Values from experiment

| compound | piezoelectric coefficient e31 [C/m²], experimental |
|---|---|
| BiFeO3 (film, effective thin-film e31,f, (111) film) | -1.3 |
| BaTiO3 (ceramic, poled, 298 K) | -4.3 |
| AlN (film, effective thin-film e31,f; sputtered on Si) | -1.3 |
| AlN (P63mc, film, wurtzite, effective e31,f of substrate-clamped film) | -1.05 |
| LiNbO3 | 0.23 |
| AlN (hexagonal (6mm)) | -0.58 |